composition, source, longitudinal speed of sound [km/s]
"Al2O3 (R-3c, α-Al2O3, adiabatic, Hill average of single-crystal constants, 298 K)", experimental, 10.847
Ag (isotropic), experimental, 3.65
LiIO3 (along 27° rotated Y), experimental, 4.23
"CaWO4 (tetragonal, Hill average of measured adiabatic single-crystal elastic constants, 293 K)", experimental, 4.616
Li2SO4(H2O) (thickness direction of transducer element), experimental, 5.45
"MnO (isotropic average from elastic moduli, 500 K)", experimental, 6.57
Nd (293 K), experimental, 2.751
"Cu (cubic, 0 K)", experimental, 4.798
"CdF2 (Fm-3m, fluorite, Hill average of single-crystal constants, 295 K)", experimental, 4.829
"MgO (along [111], 293 K)", experimental, 9.89
FeCO3 (siderite), experimental, 6.959
"Zn (solid, probably near melting point)", experimental, 3.8
"InAs (zincblende, along [110], 300 K)", experimental, 4.35
"Al2O3 (sapphire, along c)", experimental, 11.1
"Be (polycrystal, up to 1.5 wt% BeO impurity)", experimental, 13.13
"KBr (along [110], 293 K)", experimental, 3.02